Laboratory data

[measured] Fe (α and δ, single crystals and polycrystals, for Co, 1040 to 1794 K): activation energy of diffusion = 61.4 kcal/mol
[measured] Sn (polycrystal, for Tl, 410 to 489 K): activation energy of diffusion = 14.7 kcal/mol
[measured] Ag0.9929Pb0.0071 (for Ag, 923 to 1123 K): activation energy of diffusion = 44.7 kcal/mol
[measured] Fe (Im-3m, alpha, chemical diffusion, for Ti, 1348 to 1498 K): activation energy of diffusion = 59.2 kcal/mol
[measured] Ti (β, bcc, high-temperature branch of curved Arrhenius plot, for Ti): activation energy of diffusion = 60 kcal/mol
[measured] Fe0.1Ni0.9 (Fm-3m, gamma, chemical interdiffusion, for Ni, 1273 to 1563 K): activation energy of diffusion = 74.8 kcal/mol
[measured] Fe (Fm-3m, austenite (γ, fcc), for Cr): activation energy of diffusion = 75 kcal/mol
[measured] Ag0.956In0.044 (for Ag, 919 to 1161 K): activation energy of diffusion = 42.67 kcal/mol
[measured] Si (polycrystal, for C, 1343 to 1673 K): activation energy of diffusion = 67.2 kcal/mol
[measured] Ni (polycrystal, for Ni, 1315 to 1677 K): activation energy of diffusion = 68 kcal/mol
[measured] Ag0.83Au0.17 (for Ag, 903 to 1283 K): activation energy of diffusion = 44.05 kcal/mol
[measured] Zn (for Cu, along c, 611 to 688 K): activation energy of diffusion = 29.53 kcal/mol
[measured] LaH2 (approximate value, for H): activation energy of diffusion = 23 kcal/mol
[measured] Sm2O3 (self-diffusion, 99.998% pure, for O): activation energy of diffusion = 21.3 kcal/mol
[measured] Hf (α, contains 2.1% Zr, for Hf, in the basal plane, 1493 to 1883 K): activation energy of diffusion = 83.2 kcal/mol
[measured] Ni (for Cu, 1116 to 1323 K): activation energy of diffusion = 61.02 kcal/mol